Laboratory data

formula & method & melting point [°C] \\
\hline
Al2Se3 & experiment & 977 \\
Ho2O3 & experiment & 2400 \\
MnAl6 (incongruent) & experiment & 708 \\
NH2Cl (solid) & experiment & -66 \\
Pa & experiment & 1600 \\
ZnCl2 & experiment & 314 \\
Co(NO3)2(H2O)6 (C2/c) & experiment & 57 \\
Zr0.77U0.23F4 (minimum of solid solution series) & experiment & 765 \\
RbAg4I5 & experiment & 228 \\
Y3Al5O12 (Ia-3d, garnet) & experiment & 2000 \\
Fe2MoSi2 (T1, incongruent) & experiment & 1440 \\
ZnS (P63mc, wurtzite, congruent) & experiment & 1720 \\
LiNO3 & experiment & 256 \\
BeO (ceramic, hcp, 99.8% pure) & experiment & 2570 \\
CrSi2 (C40) & experiment & 1550 \\
CsZrF5 (α) & experiment & 518 \\
Cs2TiCl6 (above 1 atm decomposition temperature) & experiment & 691 \\
SnCl4 & experiment & -30 \\
Sr8Ga16Ge30 (type I clathrate, congruent) & experiment & 760 \\
Cu (pure, oxygen-free) & experiment & 1080 \\
Cs3As7 & experiment & 788 \\
BeO (whiskers) & experiment & 2550 \\
Ni (commercially pure, low carbon) & experiment & 1450 \\
Ru2Al3 (incongruent) & experiment & 1600 \\
Ba (cubic) & experiment & 727 \\
NaF (villiaumite) & experiment & 988 \\
Gd(NO3)3(H2O)4 & experiment & 94 \\
Al0.25Ga0.75Sb & experiment & 860 \\
Cs0.46Sn2.46Bi11.54Se20 (monoclinic, congruent) & experiment & 668 \\
BaCl2 (cubic) & experiment & 963 \\
Ni3S2 & experiment & 789 \\
BaHg13 (incongruent) & experiment & 160 \\